Experimental results

Task: give the experimental result for ZnO (zincite, constant electric field, 298 K).
Answer: elastic constant C13 106 GPa

Task: give the experimental result for KH2PO4 (293 K).
Answer: elastic constant C13 12 GPa

Q: What elastic constant C13 has been measured for Ti (hexagonal, adiabatic, 298 K)?
A: 69 GPa.

Task: give the experimental result for (NH4)2BeF4 (200 K).
Answer: elastic constant C13 17 GPa

Task: give the experimental result for TeO2 (P41212, paratellurite).
Answer: elastic constant C13 24 GPa

Task: give the experimental result for Ho.
Answer: elastic constant C13 21 GPa

Q: What elastic constant C13 has been measured for Nd (hexagonal, 298 K)?
A: 17 GPa.

Task: give the experimental result for Si3N4 (β, single-crystal grains in sintered ceramic).
Answer: elastic constant C13 120 GPa